Values from experiment

As measured, B5H11 is found to have a melting point of -129 °C.
As measured, SrBr0.6I1.4 (minimum of solid-solution melting curve) is found to have a melting point of 470 °C.
As measured, ZrRu is found to have a melting point of 2130 °C.
As measured, BiCl3 is found to have a melting point of 236 °C.
As measured, SbF5(SO2) is found to have a melting point of 57 °C.
Ga (epsilon, metastable form) was studied experimentally, and its melting point equals -29 °C.
As measured, EuSi2 (tetragonal) is found to have a melting point of 1500 °C.
Rh3In5As2 (cubic, incongruent, peritectic) was studied experimentally, and its melting point equals 829 °C.
As measured, Pt3Sn (approximate, congruent) is found to have a melting point of 1410 °C.
Mn was studied experimentally, and its melting point equals 1240 °C.
ReSi (approximate) was studied experimentally, and its melting point equals 1900 °C.
As measured, Pt0.908Ru0.092 (liquidus, 5 wt% Ru) is found to have a melting point of 1800 °C.
K0.54Sn3.54Bi11.46Se21 (monoclinic) was studied experimentally, and its melting point equals 673 °C.
UO2(NO3)2(H2O)6 (orthorhombic) was studied experimentally, and its melting point equals 60 °C.
As measured, Ga (Cmcm, γ, metastable phase) is found to have a melting point of -36 °C.
PbPt was studied experimentally, and its melting point equals 795 °C.
As measured, B4C is found to have a melting point of 2490 °C.
YbI2 was studied experimentally, and its melting point equals 772 °C.
Mg (hexagonal) was studied experimentally, and its melting point equals 650 °C.
InS was studied experimentally, and its melting point equals 692 °C.
FXeOTeF5 was studied experimentally, and its melting point equals -24 °C.
As measured, Li2BeF4 (willemite type, approximate value) is found to have a melting point of 470 °C.
As measured, Al (EC grade aluminum) is found to have a melting point of 660 °C.
NiO (Fm-3m, rock salt) was studied experimentally, and its melting point equals 1980 °C.
K2O was studied experimentally, and its melting point equals 707 °C.
As measured, Mo is found to have a melting point of 2610 °C.
Ar (solid) was studied experimentally, and its melting point equals -189 °C.
TaB2 (P6/mmm, AlB2 type) was studied experimentally, and its melting point equals 3000 °C.
N2O3 (solid) was studied experimentally, and its melting point equals -100 °C.
KCaF3 was studied experimentally, and its melting point equals 1070 °C.
K2BaBr4 was studied experimentally, and its melting point equals 634 °C.
Sc (rounded to nearest 10 C) was studied experimentally, and its melting point equals 1540 °C.